Task: give the experimental result for Mn (I-43m, α, 298 K).
Answer: standard entropy 32 J/(mol K)

Q: What standard entropy has been measured for CuSO4(H2O)5 (chalcanthite, 298 K)?
A: 301.2 J/(mol K).

Task: give the experimental result for IrS2 (orthorhombic, 298 K).
Answer: standard entropy 69 J/(mol K)

Q: What standard entropy has been measured for Ag (Fm-3m, fcc, 298 K)?
A: 42.6 J/(mol K).

Task: give the experimental result for Ce2S3 (298 K).
Answer: standard entropy 180.4 J/(mol K)

Q: What standard entropy has been measured for SiO2 (α-cristobalite, 298.15 K)?
A: 42.9 J/(mol K).

Q: What standard entropy has been measured for Be13U (298.15 K)?
A: 180.1 J/(mol K).

Task: give the experimental result for TlF (Pma2, orthorhombic, 298 K).
Answer: standard entropy 95.7 J/(mol K)

Task: give the experimental result for HfBr4 (298.15 K).
Answer: standard entropy 238.5 J/(mol K)

Q: What standard entropy has been measured for AlCl3(H2O)6 (298.15 K)?
A: 318 J/(mol K).

Q: What standard entropy has been measured for MnCl2(H2O)4 (298 K)?
A: 303.3 J/(mol K).

Task: give the experimental result for Ti3O5 (monoclinic, 298 K).
Answer: standard entropy 129.4 J/(mol K)

Q: What standard entropy has been measured for FeF3 (R-3c, D0_12, 298 K)?
A: 98.3 J/(mol K).

Task: give the experimental result for Cs2SO4 (298 K).
Answer: standard entropy 211.9 J/(mol K)

Q: What standard entropy has been measured for Fe3O4 (magnetite, 298.15 K)?
A: 146.4 J/(mol K).

Q: What standard entropy has been measured for Ta (Im-3m, bcc, 298 K)?
A: 41.45 J/(mol K).